Reported measurements

- Cr: work function (measured) 4.47 eV
- Fe ((111) face, bcc): work function (measured) 4.81 eV
- ZrC (Fm-3m, NaCl type): work function (measured) 3.6 eV
- Rb: work function (measured) 2.13 eV
- Cu (clean surface): work function (measured) 4.4 eV
- W ((100) face, bcc): work function (measured) 4.82 eV
- SrB6 (film, from Richardson plot, thick coating): work function (measured) 2.7 eV
- Sn (β-Sn (white)): work function (measured) 4.42 eV
- LaB6 ((110) face, clean, 298 K): work function (measured) 2.5 eV
- Ta (mean of literature values): work function (measured) 4.13 eV
- Fe: work function (measured) 4.74 eV
- U: work function (measured) 3.65 eV
- Al ((110) face): work function (measured) 4.28 eV
- Au (approximate value): work function (measured) 5.2 eV
- Dy0.03La0.97B6 (effective thermionic work function, activated at 1923 K, bulk composition, 1873 K): work function (measured) 2.94 eV
- W ((111) face, bcc): work function (measured) 4.47 eV
- NbB2 (probably effective work function): work function (measured) 3.65 eV
- Ba: work function (measured) 2.4 eV
- Nb ((100) face): work function (measured) 4.18 eV
- Ni (polycrystal): work function (measured) 4.8 eV
- W: work function (measured) 5 eV
- Sn (mean of scattered literature measurements): work function (measured) 4.11 eV
- Si ((111) face, p-type): work function (measured) 4.6 eV
- Li (relatively uncertain value): work function (measured) 2.9 eV
- Tl: work function (measured) 3.84 eV
- W ((221) face, 78 K): work function (measured) 4.3 eV
- W ((310) face): work function (measured) 4.25 eV
- EuB6 (thermionic constant term): work function (measured) 4.9 eV
- Ta: work function (measured) 4.31 eV
- Ag (measured in UHV): work function (measured) 4.41 eV
- Pt (in vacuum): work function (measured) 5.3 eV
- Zn (film, film on glass): work function (measured) 4.11 eV